Researchers measured Al (for Al) and found that its diffusion prefactor D0 is 0.17 cm²/s.
Researchers measured AgBr (Fm-3m, NaCl type, for Ag, 543 to 673 K) and found that its diffusion prefactor D0 is 100 cm²/s.
When U (γ, for Cu, 1050 to 1350 K) is measured, the diffusion prefactor D0 is 0.002 cm²/s.
Researchers measured Nb (for N) and found that its diffusion prefactor D0 is 0.063 cm²/s.
When Ti (polycrystal, β, higher-energy term of two, for P, 1223 to 1873 K) is measured, the diffusion prefactor D0 is 5 cm²/s.
When Fe (α, for Au, 1055 to 1174 K) is measured, the diffusion prefactor D0 is 31 cm²/s.
When U (γ, for U) is measured, the diffusion prefactor D0 is 0.0018 cm²/s.
When Ti (polycrystal, β, first term (A1) of two-exponential fit, for Mo, 1173 to 1923 K) is measured, the diffusion prefactor D0 is 20 cm²/s.
When InSb (approximate, for Ag) is measured, the diffusion prefactor D0 is 1e-07 cm²/s.
Researchers measured Fe (bcc, dilute limit, for D) and found that its diffusion prefactor D0 is 0.00042 cm²/s.
When Ni46.8Al53.2 (Pm-3m, B2, for Ni, 1050 to 1500 K) is measured, the diffusion prefactor D0 is 0.23 cm²/s.
Researchers measured Al (fcc, slight Arrhenius curvature, for Al) and found that its diffusion prefactor D0 is 0.035 cm²/s.
Researchers measured Co0.799Ni0.201 (for Co, 1363 to 1519 K) and found that its diffusion prefactor D0 is 2.4 cm²/s.
Researchers measured GaAs (for Si) and found that its diffusion prefactor D0 is 0.0004 cm²/s.
Researchers measured Te (polycrystal, for Hg, 543 to 713 K) and found that its diffusion prefactor D0 is 3.4e-05 cm²/s.
Researchers measured Cu0.702Ni0.093Zn0.205 (polycrystal, for Zn, 1023 to 1248 K) and found that its diffusion prefactor D0 is 1.4 cm²/s.
Researchers measured W (for C) and found that its diffusion prefactor D0 is 0.089 cm²/s.
When AgAl11O17 (P63/mmc, β-alumina, for Ag, in the basal plane, 298 to 673 K) is measured, the diffusion prefactor D0 is 0.00016 cm²/s.
Researchers measured Nb (bcc, for Nb) and found that its diffusion prefactor D0 is 1.1 cm²/s.
When Co0.51Al0.49 (Pm-3m, B2, for Co, 1273 to 1573 K) is measured, the diffusion prefactor D0 is 33300 cm²/s.
When AgBr (for Br, 605 to 643 K) is measured, the diffusion prefactor D0 is 30000 cm²/s.
When BeO (for Be, 2033 to 2273 K) is measured, the diffusion prefactor D0 is 0.0013 cm²/s.
Researchers measured Mo0.199Nb0.801 (intrinsic diffusion coefficient, for Nb) and found that its diffusion prefactor D0 is 13000 cm²/s.
When Ti (alpha, for Ti, in the basal plane, 873 to 1133 K) is measured, the diffusion prefactor D0 is 14 cm²/s.